Reported measurements

- ZnGeP2 (I-42d, chalcopyrite, 298 K): density (lab-measured) 4.18 g/cm³
- UO2 (CaF2 type): density (lab-measured) 10.96 g/cm³
- TiAl: density (lab-measured) 3.9 g/cm³
- CrN (cubic, theoretical (full) density): density (lab-measured) 6.14 g/cm³
- MoNbHfZrTi (bcc): density (lab-measured) 8.7 g/cm³
- NaB15 (Imma, directly measured density): density (lab-measured) 2.44 g/cm³
- KMgY(PO4)2 (I41/amd, powder, xenotime-type, directly measured density): density (lab-measured) 3.94 g/cm³
- (PbO)3(H2O) (given as specific gravity): density (lab-measured) 7.592 g/cm³
- CuSO4(H2O)5 (P-1, chalcanthite, specific gravity): density (lab-measured) 2.3 g/cm³
- Al2TiO5 (theoretical density): density (lab-measured) 3.77 g/cm³
- Ag2Se (P212121, α, orthorhombic): density (lab-measured) 8.24 g/cm³
- NpCl3 (hexagonal): density (lab-measured) 5.58 g/cm³
- Nb2O5 (monoclinic): density (lab-measured) 4.6 g/cm³
- Be3Al2Si6O18 (beryl, natural gem beryl, typical value, spread +0.18/-0.05): density (lab-measured) 2.72 g/cm³
- Li35In45Ba39N9 (tetragonal, calculated from X-ray cell): density (lab-measured) 5.045 g/cm³
- ZnS (synthetic): density (lab-measured) 4.06 g/cm³
- Fe2(SO4)3(H2O)9 (coquimbite, trigonal): density (lab-measured) 2.1 g/cm³
- U (Im-3m, γ, bcc, 1078 K): density (lab-measured) 17.91 g/cm³
- Nd5Fe18B18 (Pccn, NdFe4B4 type, X-ray density from lattice constants): density (lab-measured) 7.18 g/cm³
- Fe2O3 (haematite): density (lab-measured) 5.2 g/cm³
- AgNO3 (orthorhombic): density (lab-measured) 4.35 g/cm³
- P (violet, 298 K): density (lab-measured) 2.31 g/cm³
- As: density (lab-measured) 5.8 g/cm³
- AgCNO (Cmcm, orthorhombic, X-ray density): density (lab-measured) 4.107 g/cm³